Laboratory data

formula & method & linear thermal expansion coefficient [10⁻⁶/K] \\
\hline
Cr4Fe2O9 (373 to 473 K) & experiment & 6.8 \\
C (powder, graphite, natural graphite, along c, 288 to 1073 K) & experiment & 28 \\
LiNbO3 (in the basal plane) & experiment & 14 \\
SiO2 (crystalline silica, polymorph not named, along c, 298 K) & experiment & 8 \\
Si3N4 (ceramic, bulk density 3.31 g/cm3) & experiment & 3 \\
Fe (bcc, 293 to 313 K) & experiment & 12 \\
Yb2W3O12 (orthorhombic, along b, 323 to 973 K) & experiment & -4.9 \\
SiC (ceramic) & experiment & 4 \\
Re (P63/mmc, hcp, 298 to 2273 K) & experiment & 7.3 \\
BP (400 K) & experiment & 4 \\
Mn (polycrystal, gamma, 203 to 273 K) & experiment & 14 \\
Al2TiO5 (pseudobrookite, Cmcm setting, along b, 293 to 1293 K) & experiment & 12 \\
Si3N4 (α, 773 K) & experiment & 2.1 \\
Nd2Ce2O7 (Fm-3m, ceramic, fluorite, 373 to 1473 K) & experiment & 12 \\
Ni3Nb (973 K) & experiment & 17 \\
Al2O3 (fiber FP, parallel to fiber axis) & experiment & 8.3 \\
Y0.8Ca0.2Cr0.85Ni0.15O3 (ceramic, in air, oxygen content nominal, 1173 K) & experiment & 12 \\
Al2O3 (ceramic, α, 99.5% pure, bulk density 3.87 g/cm3, 298 to 1273 K) & experiment & 8.3 \\
Ca (500 K) & experiment & 24 \\
Nb2Be17 (polycrystal, 300 to 922 K) & experiment & 13 \\
Ir0.748Os0.252 (polycrystal, 2082 K) & experiment & 8.1 \\
TiO2 (P42/mnm, rutile, in the basal plane) & experiment & 6.8 \\
FeSi2 (298 K) & experiment & 6.7 \\
Th (polycrystal, 293 to 873 K) & experiment & 14 \\
V (12 K) & experiment & 0.058 \\
ZnS (300 K) & experiment & 6.2 \\
Ru (polycrystal, 1096 K) & experiment & 8.8 \\
Al (fcc, 298 K) & experiment & 24 \\
Pr0.8Sr0.2Co0.2Fe0.8O3 (perovskite, temperature range not clearly stated) & experiment & 13 \\
BaZrO3 (293 to 1273 K) & experiment & 8.1 \\
Al2O3 (ceramic, 99.5% Al2O3, 298 to 573 K) & experiment & 6 \\
Eu2O3 (one value for both Eu2O3 and Sc2O3, 701 to 1473 K) & experiment & 9.7 \\